Laboratory data

formula, source, Schottky barrier for electrons [eV]
"Ga2O3 ((010) face, β, inhomogeneous barrier, with Au, 300 K)", measured, 1.71
"Si (n-type, polycrystalline contact, (111) and (100) faces, with VSi2)", measured, 0.64
"SiO2 (amorphous, typical value, with Cu)", measured, 3.8
"GaAs (n-type, sputtered amorphous alloy contact under Au, anneal state unclear, with Ta56Ir44)", measured, 0.79
"GaAs (n-type, reactive-ion etched surface, mean of minor distribution, with Au, 298 K)", measured, 0.85
"Si ((110) face, epitaxial (110) silicide, tentatively 8-fold interface, with CoSi2)", measured, 0.7
"SiO2 (amorphous, film, with Ni)", measured, 3.65
"Si (approximate, thin passivation layer at interface, with Au)", measured, 0.8
"GaAs (Ti-Pt-Au MESFET gate, ideality 1.1, with Ti)", measured, 0.78
"HfO2 (film, ALD film on (100) Si, with Ni)", measured, 3.4
"SiO2 (amorphous, typical value, with Al)", measured, 3.2
"SiC (F-43m, film, 3C (beta, zincblende), n-type, with Au)", measured, 1.1
"Si (n-type, with Al)", measured, 0.69
"SiC (P63mc, (0001) face, 6H, n-type, Si-face, with Er, 298 K)", measured, 1.2
"Si ((111) face, n-type, with Mg)", measured, 0.62
"GaAs (n-type; average where reported values spread, with Mo, 300 K)", measured, 1.04
"GaAs (n-type, highest reported value, with Cr, 300 K)", measured, 0.82
"Si (n-type Si, type B interface, with NiSi2)", measured, 0.79
"GaAs ((100) face, epitaxial Al by MBE, Ga-stabilized surface, with Al)", measured, 0.72
"CdS (vacuum-cleaved surface, with Au, 298 K)", measured, 0.78
"Si ((111) face, clean cleaved surface, with Au)", measured, 0.82
"Si (lightly doped n-type, with PtSi)", measured, 0.85
"GaAs (laterally homogeneous contact, image-force corrected, with Ti)", measured, 0.86
"SiC (P63mc, 4H, mean barrier, unannealed, with Ti, 173 to 373 K)", measured, 1.31
"GaAs (n-type, with Pb)", measured, 0.91
"GaN (film, Ga-face, Mg-compensated n-type, 15 um drift layer, with Ni)", measured, 0.81
"GaAs ((110) face, n-type, air-exposed surface, as deposited, with Al, 298 K)", measured, 0.76
"SiC (P63mc, film, (0001) face, 4H, n-type, metal sputtered at 200 C, with Pt)", measured, 1.39
"SiC (P63mc, 4H, n-type, unannealed contact, with W)", measured, 1.11
"Si (n-type; average where reported values spread, with Ag, 300 K)", measured, 0.83
"GaN (chemically cleaned, air-exposed surface, with Ni)", measured, 1.15
"SiC (P63mc, (0001) face, 6H, n-type, Si face, with Ti, 300 K)", measured, 0.73